Table 4. Band gap of some solids
Material	Eg (eV)
Tl4CdI6	2.8
Tl2Au4S3	1.63
TlGaSnSe4	1.95
Tl2Te3	0.7